Values from experiment

- CeCo4B (6i site, for Co, 1.5 K): hyperfine field (measured) 3.09 T
- Co2MnSn (Fm-3m, film, L2_1, Sn site, approximate peak of distribution, film grown at 500 °C, for Sn, 298 K): hyperfine field (measured) 10 T